Na0.55WO3 (perovskite, linear P-V fit) | lab-measured | bulk modulus 105 GPa
Pb(Mg0.3333Nb0.6667)0.7Ti0.3O3 (ceramic, after DC poling) | lab-measured | bulk modulus 121 GPa
AlN (P63mc, wurtzite, adiabatic, derived from single-crystal stiffnesses, 300 K) | lab-measured | bulk modulus 210 GPa
C60 (sc, orientationally ordered, 236 K) | lab-measured | bulk modulus 9.6 GPa
MgO | lab-measured | bulk modulus 154.34 GPa
Th (isothermal, 100 K) | lab-measured | bulk modulus 57.8 GPa
SiO2 (stishovite, isothermal, Birch-Murnaghan fit, 298 K) | lab-measured | bulk modulus 313 GPa
CaMgSi2O6 (diopside, Reuss average from single-crystal elastic constants) | lab-measured | bulk modulus 108 GPa
Mn3O4 (I41/amd, powder, hausmannite, isothermal, K' assumed 4) | lab-measured | bulk modulus 137 GPa
Mg2SiO4 (gamma, adiabatic) | lab-measured | bulk modulus 184 GPa
Si136 (clathrate-II, guest-free, possibly residual Na) | lab-measured | bulk modulus 90 GPa
Pb0.9895Tl0.0105 (from single-crystal elastic constants, 296 K) | lab-measured | bulk modulus 44.6 GPa
Mg2SiO4 (adiabatic, 300 K) | lab-measured | bulk modulus 128.6 GPa
HfO2 (powder, high-pressure orthorhombic-II, isothermal, zero-pressure value from 10-26 GPa data, derivative assumed 5) | lab-measured | bulk modulus 210 GPa
SrF2 (140 K) | lab-measured | bulk modulus 73 GPa
GdH3 (fcc, high-pressure phase, extrapolated to zero pressure, pressure derivative fixed at 4) | lab-measured | bulk modulus 78 GPa